As measured, Ca(NH2BH3)2 is found to have a unit cell of a = 9.1 Å, b = 4.371 Å, c = 6.441 Å.

As measured, Na2.00K0.81Ca2.38Mg0.71Sr0.03Ba0.01Al8.81Fe0.53Si38.63O96(H2O)30.19 (mordenite, natural hydrated mineral, analysed composition) is found to have a unit cell of a = 18.145 Å, b = 20.496 Å, c = 7.52 Å.

As measured, CaCO3 (P6322, vaterite, proposed hexagonal cell, P6_322) is found to have a unit cell of a = 7.135 Å, c = 8.524 Å.

Au0.25Sb0.75 (Pm-3m, simple cubic, metastable phase) was studied experimentally, and its unit cell equals a = 2.93 Å.

As measured, KLi6IrO6 (R-3m, stuffed α-Li6UO6 type) is found to have a unit cell of a = 8.196 Å, c = 7.1 Å.

Cu3TmTe3 (P-3, trigonal) was studied experimentally, and its unit cell equals a = 4.23 Å, c = 7.11 Å.

As measured, CeO1.145F (Fm-3m, cubic fluorite) is found to have a unit cell of a = 5.66 Å.

As measured, TlBa2(Ca0.83Tl0.17)Cu2O6.75 (P4/mmm, Tl-1212, 298 K) is found to have a unit cell of a = 3.857 Å, c = 12.754 Å.

Ge (Fd-3m, diamond) was studied experimentally, and its unit cell equals a = 5.631 Å.

As measured, FeAl2(PO4)2(OH)3(H2O)7 (sigloite) is found to have a unit cell of b = 10.419 Å.

NH4Cl (Pm-3m, CsCl type, 298 K) was studied experimentally, and its unit cell equals a = 3.87 Å.

In3Se4 (layered rhombohedral) was studied experimentally, and its unit cell equals a = 3.964 Å, c = 39.59 Å.

As measured, UO2 (ceramic, after 680 C anneal with Cs, no reaction, 298 K) is found to have a unit cell of a = 5.47 Å.

As measured, NaAlH4 (I41/a) is found to have a unit cell of a = 5.021 Å, c = 11.346 Å.

V2AlC was studied experimentally, and its unit cell equals a = 2.916 Å, c = 13.13 Å.

LaGaSb2 (orthorhombic) was studied experimentally, and its unit cell equals a = 4.382 Å, b = 22.775 Å, c = 4.474 Å.

Ir2P (Fm-3m, antifluorite) was studied experimentally, and its unit cell equals a = 5.535 Å.

LiAl(SiO3)2 (spodumene, diopside type) was studied experimentally, and its unit cell equals a = 9.451 Å, b = 8.387 Å, c = 5.208 Å.

As measured, LiCoO2 (R-3m, HT, alpha-NaFeO2 type) is found to have a unit cell of a = 2.817 Å, c = 14.058 Å.

As measured, U (α) is found to have a unit cell of a = 2.85 Å, b = 5.87 Å.

As measured, K0.35Na0.65AlSi3O8 (powder, high-temperature monoclinic alkali feldspar, synthetic) is found to have a unit cell of a = 8.31 Å, b = 12.964 Å, c = 7.154 Å.

As measured, Co21Hf2B6 (Fm-3m, Cr23C6 type (tau)) is found to have a unit cell of a = 10.574 Å.

As measured, NdFe2Ga8 (CeFe2Al8 type) is found to have a unit cell of a = 12.422 Å, b = 14.27 Å, c = 4.079 Å.

As measured, Na2W2O7 (phase II, high-pressure form) is found to have a unit cell of a = 3.778 Å, b = 26.607 Å, c = 5.429 Å.